When PrBa0.9Ca0.1CoCuO5 (P4/mmm, polycrystal, tetragonal double perovskite, oxygen content 5+delta) is measured, the unit cell is a = 3.9 Å, b = 3.9 Å, c = 7.69 Å.
Researchers measured YAu2In (Pm-3m, CsCl type) and found that its unit cell is a = 3.44 Å.
When Dy2S3 (α) is measured, the unit cell is a = 7.28 Å, b = 15.14 Å, c = 3.88 Å.
When H4SiMo12O40(H2O)31 (P4/mnc, tetragonal) is measured, the unit cell is a = 12.93 Å, c = 18.45 Å.
When GdIrGe2 (YIrGe2 type) is measured, the unit cell is a = 4.29 Å, b = 16 Å, c = 8.85 Å.
When SmCrO3 (orthorhombic) is measured, the unit cell is b = 5.51 Å.
When SnPb2O4 is measured, the unit cell is a = 8.72 Å, b = 8.71 Å, c = 6.29 Å.
When Yb3C (Fe4N type) is measured, the unit cell is a = 4.99 Å.
When Ga2S3 (α, monoclinic, ordered, cell with beta 141.25 deg) is measured, the unit cell is a = 11.09 Å, b = 9.58 Å, c = 6.39 Å.
When OsB2 (orthorhombic) is measured, the unit cell is a = 4.68 Å, b = 2.87 Å, c = 4.08 Å.
When MgAl2O4 (cubic) is measured, the unit cell is a = 8.09 Å.
Researchers measured TiO2 (I41/amd, anatase, 770 K) and found that its unit cell is a = 3.79 Å, c = 9.56 Å.
Researchers measured Ar (α, cF4, below 83.8 K) and found that its unit cell is a = 5.31 Å.
When La0.6Ba0.4MnO3 (perovskite, pseudocubic cell) is measured, the unit cell is a = 3.91 Å.
Researchers measured K2PbCu(NO2)6 (J2_1 or related structure) and found that its unit cell is a = 10.6 Å.
When CaMn4Si5O14(OH)2(H2O) (santaclaraite, triclinic, I-1 cell) is measured, the unit cell is a = 10.27 Å, b = 11.91 Å, c = 12 Å.